Reported measurements

According to lab measurements, Al2O3 (abrasive) has a thermal conductivity of 33.5 W/(m K).
According to lab measurements, Al2O3 (R-3c, sapphire) has a thermal conductivity of 35.1 W/(m K).
According to lab measurements, Cd (at 0 or 20 C, in the basal plane, 293 K) has a thermal conductivity of 105 W/(m K).
According to lab measurements, Cu0.686Zn0.314 (273 K) has a thermal conductivity of 110 W/(m K).
According to lab measurements, Al (298 K) has a thermal conductivity of 234.3 W/(m K).
According to lab measurements, Na0.27Ca0.73Al1.73Si2.27O8 (powder, bytownite, bulk mineral average, from water-saturated powder) has a thermal conductivity of 1.47 W/(m K).
According to lab measurements, Fe (building-material table) has a thermal conductivity of 71 W/(m K).
In the laboratory, HfC (cubic) shows a thermal conductivity of 29.3 W/(m K).
In the laboratory, Ag3CuS2 (polycrystal, plateau maximum above 300 K, sample with some pores, 300 to 500 K) shows a thermal conductivity of 0.7 W/(m K).
According to lab measurements, Tc (273 K) has a thermal conductivity of 51 W/(m K).
According to lab measurements, Ag (at 0 or 20 °C) has a thermal conductivity of 419 W/(m K).
According to lab measurements, WSi2 (ceramic, 1755 K) has a thermal conductivity of 36.3 W/(m K).
In the laboratory, LiF (Fm-3m, 500 K) shows a thermal conductivity of 7.5 W/(m K).
According to lab measurements, Cu (pure, 500 K) has a thermal conductivity of 388 W/(m K).
According to lab measurements, ZrC (Fm-3m, NaCl type (B1), 1673 K) has a thermal conductivity of 38.5 W/(m K).
According to lab measurements, As2Se3 (polycrystal, approximate value, 300 K) has a thermal conductivity of 1.4 W/(m K).